Researchers measured LiAlSiO4 (α) and found that its unit cell is a = 13.53 Å, c = 9.04 Å.
When RbN3 (I4/mcm) is measured, the unit cell is a = 6.31 Å, c = 7.519 Å.
When ZnCr2O4 (Fd-3m, cubic spinel) is measured, the unit cell is a = 8.31 Å.
Researchers measured Cu3P (hexagonal) and found that its unit cell is c = 7.135 Å.
Researchers measured LaMg2Ni9 (R-3m, LaMg2Ni9 type) and found that its unit cell is a = 4.924 Å.
Researchers measured CeO2 (Fm-3m, fluorite) and found that its unit cell is a = 5.42 Å.
When Sc (P63/mmc, hcp, 293 K) is measured, the unit cell is a = 3.308 Å, c = 5.265 Å.
When Yb2(OH)4SO4 (powder) is measured, the unit cell is a = 13.842 Å, b = 3.567 Å, c = 6.186 Å.
Researchers measured Mn4N (Pm-3m, perovskite, 293 K) and found that its unit cell is a = 3.871 Å.
When CaSe (Fm-3m, B1) is measured, the unit cell is a = 5.932 Å.
When Ag2NiCrF7 (orthorhombic weberite type, 298 K) is measured, the unit cell is a = 7.305 Å, b = 10.285 Å, c = 7.673 Å.
Researchers measured CeCrB4 (298 K) and found that its unit cell is a = 5.974 Å, b = 11.53 Å, c = 3.536 Å.
Researchers measured Sn (Fd-3m, α, diamond, below 13 C) and found that its unit cell is a = 6.489 Å.
When K2SO4 (β, Pmcn setting, 832 K) is measured, the unit cell is a = 5.927 Å, b = 10.318 Å, c = 7.882 Å.
When Th (Fm-3m, fcc, first of two samples) is measured, the unit cell is a = 5.084 Å.
Researchers measured SrCeO3 (orthorhombic perovskite, source notes 1250-1650 C) and found that its unit cell is a = 6.011 Å, b = 8.588 Å, c = 6.156 Å.